When W (isothermal, 298 K) is measured, the elastic constant C12 is 198 GPa.

When InSb (77.6 K) is measured, the elastic constant C12 is 38 GPa.

Researchers measured CaF2 and found that its elastic constant C12 is 45 GPa.

When Mg1.84Fe0.16SiO4 (olivine) is measured, the elastic constant C12 is 66 GPa.

Researchers measured Ge and found that its elastic constant C12 is 48 GPa.

Researchers measured Ar (fcc, 10 K) and found that its elastic constant C12 is 2.4 GPa.

When Mg0.75Fe0.36Al1.90O4 (pleonaste, spinel, 298 K) is measured, the elastic constant C12 is 163 GPa.

When Ni (adiabatic, 0 K) is measured, the elastic constant C12 is 151 GPa.

When Ag2SO4(NH3)4 (P-421c, 293 K) is measured, the elastic constant C12 is 19 GPa.

When KCl (298 K) is measured, the elastic constant C12 is 7.1 GPa.

When BaO (298 K) is measured, the elastic constant C12 is 45 GPa.

When Bi (295 K) is measured, the elastic constant C12 is 25 GPa.

When Dy (hexagonal, 4.2 K) is measured, the elastic constant C12 is 25 GPa.

When Ti (P63/mmc, hcp, 298 K) is measured, the elastic constant C12 is 86 GPa.

When WC is measured, the elastic constant C12 is 254 GPa.

When Fe (α, 298 K) is measured, the elastic constant C12 is 146 GPa.

When V8C7 is measured, the elastic constant C12 is 105 GPa.

When WC (P-6m2, α-WC) is measured, the elastic constant C12 is 254 GPa.

When SrSO4 (celestite, 298 K) is measured, the elastic constant C12 is 77 GPa.

When Gd3Sc2Ga3O12 (Ia-3d, garnet) is measured, the elastic constant C12 is 102 GPa.

Researchers measured NaBr (Fm-3m, NaCl structure, adiabatic, 298 K) and found that its elastic constant C12 is 11 GPa.

Researchers measured Pd (fcc, 0 K) and found that its elastic constant C12 is 176 GPa.

When CsCl (Pm-3m, CsCl type, adiabatic, 286 K) is measured, the elastic constant C12 is 8.9 GPa.

Researchers measured Zn (hexagonal, 77 K) and found that its elastic constant C12 is 37 GPa.

Researchers measured Sn (cubic) and found that its elastic constant C12 is 29 GPa.

Researchers measured NaBr (Fm-3m, NaCl type, 298 K) and found that its elastic constant C12 is 10 GPa.

When Pb (isothermal, 293 K) is measured, the elastic constant C12 is 41 GPa.

Researchers measured Mg1.7Fe0.22SiH0.16O4 (Fd-3m, ringwoodite, hydrous, 1.0 wt% H2O, zero-pressure value from fit) and found that its elastic constant C12 is 116 GPa.

Researchers measured In (bct, 300 K) and found that its elastic constant C12 is 40 GPa.

Researchers measured AgI (bcc, 613 K) and found that its elastic constant C12 is 13 GPa.

When MnO (350 K) is measured, the elastic constant C12 is 112 GPa.

When NaCl (Fm-3m, rocksalt, adiabatic, 270 K) is measured, the elastic constant C12 is 13 GPa.